The band gap in FeNbO4 amounts to around 2.05 eV.

What is the band gap of Ti2Nb? It has none, as it is a metal.